Values from experiment

By experiment, one obtains for CuBr (γ, for Cu, 513 to 653 K) an activation energy of ionic conduction of 1.508 eV.